Reported measurements

formula	mean surface energy (experimental) [J/m²]
V	2.5
Ag (1023 K)	1.3
Sn (453 to 495 K)	0.67
Cu (approximate value, undoped copper)	1.8
Ni (solid/vapour, average over faces, 1523 K)	1.9
Al2O3 (in vacuum or inert atmosphere, 2123 K)	0.91
Al2O3 (γ (defect spinel), surface enthalpy, average over faces)	1.7
Ag	1.1